Nb3In (Pm-3n, A15, high-pressure synthesised) by measurement -> unit cell a = 5.3 Å
(NH4)Al11O17 (beta alumina, ideal formula; beta alumina normally has excess cation) by measurement -> unit cell a = 5.6 Å, c = 22.89 Å
NdCo4B by measurement -> unit cell a = 5.08 Å, c = 6.88 Å
CuHg2Ti (F-43m, ordered NaTl-type variant) by measurement -> unit cell a = 6.16 Å
IF4Sb2F11 (monoclinic) by measurement -> unit cell a = 8.52 Å, b = 14.82 Å, c = 9.98 Å
CsOH (powder, orthorhombic, 298 K) by measurement -> unit cell a = 4.35 Å, b = 11.99 Å, c = 4.52 Å
KOH (Fm-3m, beta (NaCl type), high-temperature phase, above 248 C) by measurement -> unit cell a = 5.78 Å
Ir0.44W0.56 (β, hcp, W-rich limit of homogeneity range) by measurement -> unit cell a = 2.76 Å
KCo(H2O)2BP2O8(H2O) (hexagonal) by measurement -> unit cell a = 9.48 Å, c = 15.83 Å
La2O2S (P-3m1, La2O3 type) by measurement -> unit cell c = 6.89 Å
HfC0.515 (carbon-poor limit of homogeneity range) by measurement -> unit cell a = 4.62 Å
LaSrGaO4 (tetragonal) by measurement -> unit cell a = 3.84 Å
Al2Th3 (P4/mbm, powder, tetragonal) by measurement -> unit cell a = 8.13 Å, c = 4.22 Å
CaPdF6 (R-3, LiSbF6 type) by measurement -> unit cell a = 5.19 Å, c = 14.59 Å
SiO2 (keatite, tetragonal) by measurement -> unit cell a = 7.46 Å, c = 8.6 Å
NaNH4PO3F(H2O) by measurement -> unit cell a = 6.05 Å, b = 9.02 Å, c = 4.94 Å
Na3O(NO2) (Pm-3m, anti-perovskite type) by measurement -> unit cell a = 4.61 Å
GdCrO3 (GdFeO3 type, Pbnm) by measurement -> unit cell a = 5.31 Å, b = 5.53 Å, c = 7.61 Å
Fe66.0Cr25.5Ni4.8Ti3.7 (Im-3m, polycrystal, α-Fe, bcc, as-cast arc-melted alloy) by measurement -> unit cell a = 2.88 Å
TmFeMnO4 (R-3m, (1,1)-type) by measurement -> unit cell a = 3.47 Å, c = 25.56 Å
Li3GaN2 (Ia-3, fluorite-derived) by measurement -> unit cell a = 9.59 Å
TiFeSi2 (MnTiSi2 type) by measurement -> unit cell a = 8.61 Å, b = 9.51 Å, c = 7.64 Å
FeS (P63/mmc, β, NiAs type, 298 K) by measurement -> unit cell a = 3.44 Å, c = 5.88 Å
Pb2ZnWO6 (tetragonal) by measurement -> unit cell a = 8.12 Å, c = 7.91 Å